Experiment gives NaNO2 a ferroelectric Curie temperature of 436 K. Experiment gives BaTiO3 (first-order transition) a ferroelectric Curie temperature of 393 K. Experiment gives Pb0.85Ge0.15Te (rock-salt) a ferroelectric Curie temperature of 300 K.